Molybdenum borosilicide is a metal (E_g = 0 eV).

B₁₂As₂'s bandgap is 3.47 eV.